Reported measurements

By experiment, one obtains for W2C (from permeation, around 2000 K, for C, 2000 K) an activation energy of diffusion of 112 kcal/mol.

Measurements on Ge (for Ge, 973 to 1173 K) yield an activation energy of diffusion of 73.5 kcal/mol.

By experiment, one obtains for Ti (polycrystal, β, for Fe, 1173 to 1873 K) an activation energy of diffusion of 31.6 kcal/mol.

Measurements on MgO (doped with 0.53% Fe, for Mg) yield an activation energy of diffusion of 117 kcal/mol.

Measurements on Mo (for Mo, 2063 to 2428 K) yield an activation energy of diffusion of 100.8 kcal/mol.

Measurements on Ni (low concentration, for Co) yield an activation energy of diffusion of 68.3 kcal/mol.

Measurements on Ni (chemical diffusion, 0 to <1 at% Si, for Si, 1393 to 1573 K) yield an activation energy of diffusion of 61.7 kcal/mol.

By experiment, one obtains for TiN (Fm-3m, polycrystal, rock-salt, chemical diffusion, for N, 1623 to 1973 K) an activation energy of diffusion of 90 kcal/mol.